{"formula": "BeF2 (approximate, at least 99% purity)", "source": "measured", "melting point [°C]": 540}